Reported measurements

formula	density (measured) [g/cm³]
Pb4Cu4Cl8(OH)8(H2O) (I4/mmm, cumengeite, 298 K)	4.67
CuCl2(H2O)2	2.5
LiSi10Al2ON15	3.12
K3Mn(CN)6 (P21/c, MDO2 monoclinic, X-ray density)	1.82
Pb(Fe0.5Ta0.5)O3 (perovskite-type)	9.61
NiCO3(Ni(OH)2)2	2.6
NdBr3	5.35
B4C (99% 11B enriched)	2.55
Mg3Ca(CO3)4 (huntite, 299 K)	2.873
Er2Mo7O24(H2O)7 (powder)	4.08
Au1.94La6Sn2S14 (100 K)	5.597
Pu (P21/m, α, monoclinic, 294 K)	19.814
CaMg(CO3)2 (R-3, dolomite, 298 K)	2.85
TlAsS2 (P21/c, lorandite, calculated from cell)	5.53
CuN3 (293 K)	3.26
Bi0.8Gd0.2FeO3 (ceramic, X-ray density, nominal composition, minor impurity phases present)	8.472